As measured, Sb2Si2Te6 (R-3m) is found to have a band gap of 0.6 eV.